{"formula": "Fe (α, for H, 473 to 1053 K)", "source": "experimental", "diffusion prefactor D0 [cm²/s]": 0.0014}
{"formula": "Fe (Fm-3m, γ, at 1.0 wt% C, steels with minor impurities, for C, 1023 to 1523 K)", "source": "experimental", "diffusion prefactor D0 [cm²/s]": 0.185}
{"formula": "Ta (Im-3m, bcc, for O)", "source": "experimental", "diffusion prefactor D0 [cm²/s]": 0.0105}
{"formula": "Tl (Im-3m, β, bcc, for Tl)", "source": "experimental", "diffusion prefactor D0 [cm²/s]": 0.4}
{"formula": "Si (effective value for enhanced diffusion below 750 C, for O)", "source": "experimental", "diffusion prefactor D0 [cm²/s]": 2.16e-06}
{"formula": "GaAs (for Be, 1073 to 1263 K)", "source": "experimental", "diffusion prefactor D0 [cm²/s]": 7.3e-06}
{"formula": "Cu (fcc, high-temperature part of curved Arrhenius plot, for Cu, 1010 to 1352 K)", "source": "experimental", "diffusion prefactor D0 [cm²/s]": 4.6}
{"formula": "Cu (dilute, for Ti)", "source": "experimental", "diffusion prefactor D0 [cm²/s]": 0.693}
{"formula": "Ag0.67Cd0.33 (polycrystal, for Cd, 803 to 1043 K)", "source": "experimental", "diffusion prefactor D0 [cm²/s]": 0.24}
{"formula": "Fe0.703Ni0.297 (polycrystal, for Fe, 1258 to 1578 K)", "source": "experimental", "diffusion prefactor D0 [cm²/s]": 9.98}
{"formula": "Cu (for Ag, 1053 to 1353 K)", "source": "experimental", "diffusion prefactor D0 [cm²/s]": 0.63}
{"formula": "Li2Si3O7 (amorphous, glass, below Tg, for Na)", "source": "experimental", "diffusion prefactor D0 [cm²/s]": 0.692}
{"formula": "Si (for As)", "source": "experimental", "diffusion prefactor D0 [cm²/s]": 2.56}
{"formula": "Ag0.9053Al0.0947 (polycrystal, for Ag, 973 to 1123 K)", "source": "experimental", "diffusion prefactor D0 [cm²/s]": 0.83}
{"formula": "Ge (for Fe)", "source": "experimental", "diffusion prefactor D0 [cm²/s]": 0.13}
{"formula": "CdTe (condition labelled II, undefined, for In, 773 to 1123 K)", "source": "experimental", "diffusion prefactor D0 [cm²/s]": 0.000648}
{"formula": "Fe0.5463Ni0.4537 (polycrystal, for Cr, 1298 to 1548 K)", "source": "experimental", "diffusion prefactor D0 [cm²/s]": 2.14}
{"formula": "Zr (Im-3m, polycrystal, β, lower-energy term of two listed, for Mo, 1173 to 1908 K)", "source": "experimental", "diffusion prefactor D0 [cm²/s]": 1.99e-06}
{"formula": "V (chemical diffusion, for C, 333 to 2098 K)", "source": "experimental", "diffusion prefactor D0 [cm²/s]": 0.0088}
{"formula": "Cu0.91Zn0.09 (polycrystal, chemical interdiffusion coefficient, for Zn, 1105 to 1223 K)", "source": "experimental", "diffusion prefactor D0 [cm²/s]": 0.285}
{"formula": "Cu (for D, 703 to 913 K)", "source": "experimental", "diffusion prefactor D0 [cm²/s]": 0.0062}
{"formula": "Ag (for Ag, 773 to 1223 K)", "source": "experimental", "diffusion prefactor D0 [cm²/s]": 0.54}
{"formula": "Nb0.15Zr0.85 (polycrystal, for Zr, 1473 to 1773 K)", "source": "experimental", "diffusion prefactor D0 [cm²/s]": 0.086}
{"formula": "Si (for O, 623 to 1523 K)", "source": "experimental", "diffusion prefactor D0 [cm²/s]": 0.13}